{"formula": "U3Bi4 (incongruent, peritectic)", "source": "experimental", "melting point [K]": 1423}
{"formula": "CoLi(PO3)3 (long-chain polyphosphate, incongruent)", "source": "experimental", "melting point [K]": 1053}
{"formula": "CuInS2", "source": "experimental", "melting point [K]": 1298}
{"formula": "CuAu", "source": "experimental", "melting point [K]": 1184}
{"formula": "Fe (bcc)", "source": "experimental", "melting point [K]": 1809}
{"formula": "Rb (cubic)", "source": "experimental", "melting point [K]": 312.5}
{"formula": "U (I)", "source": "experimental", "melting point [K]": 1405}
{"formula": "AgBr (Fm-3m, rocksalt)", "source": "experimental", "melting point [K]": 705}
{"formula": "MgO", "source": "experimental", "melting point [K]": 3020}
{"formula": "NbO (NaCl type with ordered vacancies)", "source": "experimental", "melting point [K]": 2210}
{"formula": "SiCl4", "source": "experimental", "melting point [K]": 203.8}
{"formula": "Sr(NO3)2", "source": "experimental", "melting point [K]": 891}
{"formula": "MgSiO3", "source": "experimental", "melting point [K]": 1798}
{"formula": "Al", "source": "experimental", "melting point [K]": 931.5}
{"formula": "Pb", "source": "experimental", "melting point [K]": 600.3}
{"formula": "SiBr4 (cubic)", "source": "experimental", "melting point [K]": 278.6}